Laboratory data

formula, source, Vickers hardness [GPa]
"YBa2Cu3O7 ((001) face, twinned)", experimental, 9.5